Experimental results

formula & method & Vickers hardness [kgf/mm²] \\
\hline
Si3N4 (β (hexagonal)) & experiment & 2500 \\
SiO2 (quartz) & experiment & 1300 \\